Reported measurements

compound & method & thermal conductivity [W/(m K)] \\
\hline
B4.3C (473 K) & experiment & 28 \\